Experimental results

In the laboratory, YBa2Cu3O7 (oxygen-deficient O7-δ) shows a superconducting temperature of 92 K.

In the laboratory, CeCu2Si2 (A/S-type crystal, tetragonal) shows a superconducting temperature of 0.68 K.